Experimental results

formula	density (measured) [g/cm³]
Rb2CrO4 (Pnma, orthorhombic)	3.5
NiS (millerite, 298 K)	5.374
VOCl (orthorhombic)	3.45
Tm2(SO4)3(H2O)8 (monoclinic)	3.22
Mo (true density)	10.2
Mn (γ, tetragonal, electrolytic)	7.21
K2Mg2(SO4)3 (P213, langbeinite, calculated from X-ray cell)	2.77
SO3 (polymeric (SO3)n)	2.42